Experimental results

PuRh3 (Pm-3m, AuCu3 type) by measurement -> Curie-Weiss temperature -63 K